Values from experiment

[lab-measured] P (black phosphorus (phosphorene), five layers thick, from PL peak position, photoluminescence): optical gap = 0.8 eV